composition	unit cell (measured)
NiSO4(H2O)7 (morenosite)	a = 11.768 Å, b = 12.021 Å, c = 6.758 Å